Measured properties

[experimental] AlP (F-43m, zincblende, low resistivity, 77 K): electron mobility = 30 cm²/(V s)
[experimental] InP (1e+19 carriers per cm³, n-type, S-doped, 300 K): electron mobility = 1150 cm²/(V s)
[experimental] LiNbO3 (reduced at 1010 C in CO/CO2, n-type, thermally activated small-polaron conduction, Hall, 430 K): electron mobility = 0.0085 cm²/(V s)
[experimental] Si (film, 1e+17 carriers per cm³, n-type, Sb-doped, MBE layer on Si(001), approximate, Hall, 300 K): electron mobility = 650 cm²/(V s)
[experimental] InSb (6.5e+14 carriers per cm³, n-type, ohmic (low field), 77 K): electron mobility = 440000 cm²/(V s)
[experimental] C (diamond, 298 K): electron mobility = 2000 cm²/(V s)
[experimental] ZnO (hydrothermal, peak value, Hall, 100 K): electron mobility = 530 cm²/(V s)
[experimental] Si (n-type, donor density below 1e14 cm-3, 150 K): electron mobility = 6757 cm²/(V s)
[experimental] FeS2 (Pa-3, pyrite, n-type, synthetic crystal, Hall): electron mobility = 230 cm²/(V s)
[experimental] Al0.5Ga0.5As (film, n-type, approximate): electron mobility = 200 cm²/(V s)
[experimental] InSb (film, 1.9e+16 carriers per cm³, 1 um film on GaAs): electron mobility = 54000 cm²/(V s)
[experimental] AlSb (F-43m, 5e+16 carriers per cm³, zincblende, n-type, Te-doped, 195 K): electron mobility = 385 cm²/(V s)
[experimental] Ga0.901Ge0.099N0.910 (film, 5.5e+19 carriers per cm³, wurtzite, n-type, polycrystalline, sputtered at 150 W, Hall): electron mobility = 4 cm²/(V s)
[experimental] GaSe (P63/mmc, hexagonal, in the basal plane): electron mobility = 300 cm²/(V s)
[experimental] In2O3 (film, 4.7e+20 carriers per cm³, undoped, evaporated film): electron mobility = 74 cm²/(V s)
[experimental] InP (film, 5.5e+19 carriers per cm³, Se-doped n-type LPE layer, Hall, 77 K): electron mobility = 669 cm²/(V s)